By experiment, one obtains for NpPd5Al2 a superconducting temperature of 4.9 K. By experiment, one obtains for Bi1.7Pb0.25Sr1.47Ca2.54Cu3.1O10 (orthorhombic, unspecified oxygen excess) a superconducting temperature of 105 K. By experiment, one obtains for HgBa2Ca2Cu3O8 (oxygen excess delta) a superconducting temperature of 134 K. By experiment, one obtains for Tl2Ba2Ca2Cu3O10 (ceramic, 2223, tetragonal, diamagnetic onset; annealed 10 h at 750 C in sealed evacuated quartz; nominal Tl1.7Ba2Ca2.3Cu3Oz) a superconducting temperature of 126 K. By experiment, one obtains for Tl2Ba2CaCu2O8 a superconducting temperature of 115 K. Measurements on V2Zr (rhomb., formed by martensitic transformation) yield a superconducting temperature of 8.5 K. By experiment, one obtains for Hf0.97Rh0.03 a superconducting temperature of 1.37 K. Measurements on La1.85Sr0.15CuO4 (transition midpoint; nominal O4) yield a superconducting temperature of 38 K. By experiment, one obtains for Bi2Sr2Ca2Cu3O10 (Bi2223, nominal oxygen content) a superconducting temperature of 110 K. By experiment, one obtains for Bi2Sr2CaCu2O8 (orthorhombic Bi-2212) a superconducting temperature of 83 K. Measurements on PtAl2 (Fm-3m, CaF2 type) yield a superconducting temperature of 0.5 K. Measurements on Pb3Zr5 (hexagonal) yield a superconducting temperature of 4.6 K. Measurements on Hf0.14Re0.86 yield a superconducting temperature of 5.86 K. Measurements on RhBi3 (CaLiSi2 type, oP16) yield a superconducting temperature of 3.2 K. Measurements on Tl2Ba2Ca2Cu3O10 yield a superconducting temperature of 127 K. Measurements on NdRh4B4 yield a superconducting temperature of 5.36 K. Measurements on Tl2Ba2Ca3Cu4O12 (approximate value) yield a superconducting temperature of 115 K. Measurements on PbMo6S7.8Se0.2 yield a superconducting temperature of 12.1 K. Measurements on Nb3Ir (Pm-3n, A15) yield a superconducting temperature of 3.2 K. By experiment, one obtains for NbN0.869 (46.5 at.% N, nitrided wire) a superconducting temperature of 15.98 K. Measurements on Bi2Sr2CaCu2O8 yield a superconducting temperature of 84 K. Measurements on SnMo6S8 (Chevrel phase) yield a superconducting temperature of 13.4 K. Measurements on Nb0.05Mo0.95 yield a superconducting temperature of 0.5 K. By experiment, one obtains for Ta2Ge a superconducting temperature of 1.6 K. By experiment, one obtains for Sn (I41/amd, film, white tin, film 0.5-1.1 um thick) a superconducting temperature of 3.88 K. Measurements on Cu10Sn90 (amorphous, metallic glass) yield a superconducting temperature of 7.2 K. By experiment, one obtains for Ba0.75K0.25Fe2As2 (approximate) a superconducting temperature of 30 K. By experiment, one obtains for Al (film, ultrathin film between insulating layers, highest value) a superconducting temperature of 5.7 K. By experiment, one obtains for Bi2Sr2Ca2Cu3O10 (Bi-2223, nominal formula, oxygen content slightly off-stoichiometric (y unspecified)) a superconducting temperature of 110 K. Measurements on Nd1.3Ba1.7Cu3O7 (ceramic, tetragonal Nd-123, oxygen-annealed, O content nominal) yield a superconducting temperature of 38 K. Measurements on Y0.1Eu0.9Ba2Cu3O7 (orthorhombic, oxygen content 7-x) yield a superconducting temperature of 94.5 K. By experiment, one obtains for MoTe2 (Td, exfoliated bilayer) a superconducting temperature of 2.5 K.